- Co (for C): activation energy of diffusion (measured) 1.47 eV
- InSb (low concentration limit, for Cu): activation energy of diffusion (measured) 1.08 eV
- Fe (dilute, for Si, 1184 to 1665 K): activation energy of diffusion (measured) 2.5164 eV
- Pt (for H, 323 to 353 K): activation energy of diffusion (measured) 0.42 eV
- ZnO (deuterium, interstitial, from simple depth estimate of diffusivity, for D, 373 to 573 K): activation energy of diffusion (measured) 0.17 eV
- Si (intrinsic, for Bi): activation energy of diffusion (measured) 4.12 eV
- Mg (P63/mmc, hcp, self-diffusion, for Mg): activation energy of diffusion (measured) 1.4 eV
- Ge (for Ga, 827 to 1189 K): activation energy of diffusion (measured) 3.35 eV
- Fe (bcc, for N): activation energy of diffusion (measured) 0.79573 eV
- LiGa (nearly stoichiometric, for Li): activation energy of diffusion (measured) 0.15 eV
- CdTe (condition labelled II, undefined, for Te, 773 to 1073 K): activation energy of diffusion (measured) 1.38 eV
- Fe (bcc, for C): activation energy of diffusion (measured) 0.90688 eV
- Li0.7TiS2 (from Li jump rates, for Li): activation energy of diffusion (measured) 0.41 eV
- Si (for Tl): activation energy of diffusion (measured) 3.9028 eV
- Ge (for Na, 973 to 1123 K): activation energy of diffusion (measured) 2.03 eV
- CdS (for Ag): activation energy of diffusion (measured) 1.2 eV
- SnZn2O4 (for Zn): activation energy of diffusion (measured) 3.3 eV
- Si (transient-enhanced diffusion after ion implantation, for B): activation energy of diffusion (measured) 1.8 eV
- GaAs (for Cd, 1141 to 1422 K): activation energy of diffusion (measured) 2.43 eV
- Cu (approximate value, self-diffusion, for Cu): activation energy of diffusion (measured) 2 eV
- Fe (Im-3m, α (bcc), for Fe): activation energy of diffusion (measured) 2.6014 eV
- Fe (for Fe): activation energy of diffusion (measured) 2.9444 eV
- BaO (below 1350 K, extrinsic, neutral mechanism via interstitial Ba, for Ba): activation energy of diffusion (measured) 0.44 eV
- PbTe (tracer, Te-rich crystals, for Te, 833 to 993 K): activation energy of diffusion (measured) 1.04 eV